Experimental results

Q: What thermal conductivity has been measured for Cu (298.2 K)?
A: 380 W/(m K).

Q: What thermal conductivity has been measured for Si (500 K)?
A: 76 W/(m K).

Task: give the experimental result for Mg (373 K).
Answer: thermal conductivity 149 W/(m K)

Task: give the experimental result for Mo (annealed).
Answer: thermal conductivity 138 W/(m K)

Task: give the experimental result for Ga2O3 (β, along [001], 298 K).
Answer: thermal conductivity 18 W/(m K)

Task: give the experimental result for Bi2Te3 (p-type, 373 K).
Answer: thermal conductivity 0.98 W/(m K)

Task: give the experimental result for Al (tube material).
Answer: thermal conductivity 222 W/(m K)

Task: give the experimental result for TaC0.99 (average value, 1500 K).
Answer: thermal conductivity 40 W/(m K)